In the laboratory, Ge (lattice part) shows a thermal conductivity of 58.6 W/(m K). According to lab measurements, TlAgTe (polycrystal, hot-pressed, 90% dense, not corrected for porosity) has a thermal conductivity of 0.25 W/(m K). According to lab measurements, Mg (hcp, 293 K) has a thermal conductivity of 154 W/(m K). According to lab measurements, Tl (P63/mmc, hcp, 273 K) has a thermal conductivity of 47 W/(m K). According to lab measurements, Mg2Si (500 K) has a thermal conductivity of 4.6 W/(m K). In the laboratory, Al (573 K) shows a thermal conductivity of 228 W/(m K). According to lab measurements, Si (amorphous, film, electron-beam evaporated, 130 nm thick, 300 K) has a thermal conductivity of 2.2 W/(m K). In the laboratory, Zn (173 K) shows a thermal conductivity of 127.6 W/(m K). According to lab measurements, Pt0.442Rh0.558 (573 K) has a thermal conductivity of 58 W/(m K). In the laboratory, Ti3SiC2 (300 K) shows a thermal conductivity of 37 W/(m K). According to lab measurements, Al6Si2O13 (mullite, 1373 K) has a thermal conductivity of 2.05 W/(m K). In the laboratory, SiC (ceramic, direct-sintered, density 3.15 g/cm3, 298 K) shows a thermal conductivity of 175 W/(m K). In the laboratory, La (400 K) shows a thermal conductivity of 15 W/(m K). In the laboratory, Li (polycrystal, 173.2 K) shows a thermal conductivity of 94 W/(m K). In the laboratory, TiO2 (P42/mnm, rutile, in the basal plane, 300 K) shows a thermal conductivity of 9.3 W/(m K). In the laboratory, SnSe0.985Cl0.015 (polycrystal, p-type, 773 K) shows a thermal conductivity of 0.3 W/(m K). In the laboratory, ZrO2 (300 K) shows a thermal conductivity of 5 W/(m K). In the laboratory, Pb0.995Sn0.005Te0.847Se0.15I0.003 (lattice part, n-type, minimum over the measured temperature range, well above room temperature) shows a thermal conductivity of 0.6 W/(m K). According to lab measurements, Cu2SiS3 (polycrystal, high-temperature allotrope, 298 K) has a thermal conductivity of 2.3 W/(m K). According to lab measurements, SiC (6H, high purity, in the basal plane, 300 K) has a thermal conductivity of 490 W/(m K). In the laboratory, SiC (4H) shows a thermal conductivity of 430 W/(m K). According to lab measurements, TiO2 (rutile, mean over directions, natural, 298 K) has a thermal conductivity of 5.1 W/(m K). According to lab measurements, ThO2 (700 K) has a thermal conductivity of 5.8 W/(m K). According to lab measurements, Al2O3 (R-3c, corundum, 670 K) has a thermal conductivity of 12.56 W/(m K). In the laboratory, SiO2 (amorphous, fused silica, 293 K) shows a thermal conductivity of 1.15 W/(m K). In the laboratory, Al2O3 shows a thermal conductivity of 34 W/(m K). In the laboratory, Ni0.78Cr0.22 (nominal binary alloy, composition converted from weight %, 473 K) shows a thermal conductivity of 15.6 W/(m K). According to lab measurements, Fe3O4 (Fd-3m, magnetite, 295 K) has a thermal conductivity of 4.98 W/(m K). In the laboratory, La2CaB10O19 (along [100]) shows a thermal conductivity of 5.55 W/(m K). According to lab measurements, Sc (P63/mmc, polycrystal, hcp, recommended average, 1000 K) has a thermal conductivity of 17.7 W/(m K). According to lab measurements, MgO (ceramic, purity above 99%, typical catalogue value, 673 K) has a thermal conductivity of 15 W/(m K). In the laboratory, HfO2 (monoclinic, 311 K) shows a thermal conductivity of 1.67 W/(m K).